MnCl2(H2O)4 by measurement -> Néel temperature 1.7 K
FePt3 (Pm-3m, Cu3Au type, atomically ordered) by measurement -> Néel temperature 170 K
NiS (hexagonal, NiAs-related) by measurement -> Néel temperature 263 K
La0.5Ca0.5MnO3 (ferromagnetic to antiferromagnetic transition) by measurement -> Néel temperature 155 K
LaMnO3 (orthorhombic perovskite, A-type layered order) by measurement -> Néel temperature 120 K
BaYCuFeO5 (double perovskite, oxygen content 5+delta) by measurement -> Néel temperature 450 K
TbP (powder, cubic) by measurement -> Néel temperature 8 K
La2CuO4 (orthorhombic, approximate; 3D Néel order) by measurement -> Néel temperature 290 K